- CdSnAs2 (I-42d, chalcopyrite): thermal conductivity (experimental) 7 W/(m K)
- Be2C (298 K): thermal conductivity (experimental) 42.7 W/(m K)
- LaB6 (293 K): thermal conductivity (experimental) 47.7 W/(m K)
- ZnSb (99.9999% pure initial material, 150 K): thermal conductivity (experimental) 5.2 W/(m K)
- Al2O3 (978 K): thermal conductivity (experimental) 7.53 W/(m K)
- Mg2Al4Si5O18 (ceramic, cordierite, commercial sintered ceramic, 673 K): thermal conductivity (experimental) 2.8 W/(m K)
- Cu (200 K): thermal conductivity (experimental) 402 W/(m K)
- SiC (ceramic, alpha, sintered, 673 K): thermal conductivity (experimental) 61.5 W/(m K)
- ThO2 (ceramic, approximate, 373 K): thermal conductivity (experimental) 10 W/(m K)
- TiO2 (473 K): thermal conductivity (experimental) 6.282 W/(m K)
- SiC: thermal conductivity (experimental) 370 W/(m K)
- Lu1.8Yb0.2O3 (10% Yb-doped Lu2O3, 92 K): thermal conductivity (experimental) 32.3 W/(m K)
- Na (298 K): thermal conductivity (experimental) 142 W/(m K)
- ZrN (typical recommended value, 373 K): thermal conductivity (experimental) 22 W/(m K)
- Ar (solid, 84 K): thermal conductivity (experimental) 0.297 W/(m K)
- (Cr0.5V0.5)2AlC: thermal conductivity (experimental) 18 W/(m K)
- Sb2Te3 (p-type, doped, conductivity 2000 S/cm): thermal conductivity (experimental) 2.93 W/(m K)
- MgO: thermal conductivity (experimental) 62 W/(m K)
- AlN (ceramic, 94.8% dense, no additives, sintered 5 GPa 1300 C 50 min): thermal conductivity (experimental) 55.2 W/(m K)
- Sn (along a, 298 K): thermal conductivity (experimental) 74 W/(m K)
- BeO (ceramic, 99.8% purity, 293 K): thermal conductivity (experimental) 250 W/(m K)
- TiS2 (polycrystal, lattice part, in-plane direction of sintered sample, in the basal plane, 800 K): thermal conductivity (experimental) 1.71 W/(m K)
- BeO (substrate material, 373 K): thermal conductivity (experimental) 200 W/(m K)
- Y3Al5O12 (Yb-doped): thermal conductivity (experimental) 11 W/(m K)
- TiO2 (P42/mnm, rutile, in the basal plane, 340 K): thermal conductivity (experimental) 7.11 W/(m K)
- BeO (density 3010 kg/m3, fully dense, 673 K): thermal conductivity (experimental) 93 W/(m K)
- Si: thermal conductivity (experimental) 138.5 W/(m K)
- Si3N4 (β): thermal conductivity (experimental) 18 W/(m K)
- Ag6.5Sb6.5Ge37Te50 (750 K): thermal conductivity (experimental) 1.5 W/(m K)
- Ni (273 K): thermal conductivity (experimental) 92.2 W/(m K)
- Mg (293 K): thermal conductivity (experimental) 145 W/(m K)
- W (1273 K): thermal conductivity (experimental) 114 W/(m K)